Laboratory data

- SiC (R3m, 15R, in the basal plane): static permittivity (experimental) 9.7
- Al2O3 (ceramic, 99.6% alumina, at 1 kHz): static permittivity (experimental) 9.9
- Y2BaCu0.25Zn0.75O5 (Pnma, ceramic, microwave frequency): static permittivity (experimental) 15.2
- (Ba0.8Sr0.2)4.2Sm9.2Ti18O54 (ceramic, microwave frequency): static permittivity (experimental) 82.3
- Si (298 K): static permittivity (experimental) 12
- TiO2 (P42/mnm, rutile, at 1 MHz, along c, 298 K): static permittivity (experimental) 175
- CdS (P63mc, wurtzite, 300 K): static permittivity (experimental) 8.6
- CaEu0.5Nb0.5O3 (ceramic, microwave frequency): static permittivity (experimental) 25